Measured properties

- Na2SO4 (thenardite, 298 K): standard entropy (lab-measured) 35.73 cal/(mol K)
- Mn (SOL-A, 298 K): standard entropy (lab-measured) 7.65 cal/(mol K)
- Li (298 K): standard entropy (lab-measured) 6.9 cal/(mol K)
- Cs (298 K): standard entropy (lab-measured) 20.16 cal/(mol K)